Q: What melting point has been measured for Li2HfCl6?
A: 557 °C.

Task: give the experimental result for Mn2P (congruent).
Answer: melting point 1327 °C

Task: give the experimental result for NO (solid).
Answer: melting point -160.6 °C

Task: give the experimental result for Pb (cubic close-packed).
Answer: melting point 328 °C